The conduction band of Cs4CuSb2Cl12 lies approximately 1.0 eV above its valence band.

BiCu has a gap of 0 eV. It is a metal.